Measured properties

- W (binding energy of single adsorbed atoms, for W): heat of adsorption (lab-measured) 5.83 eV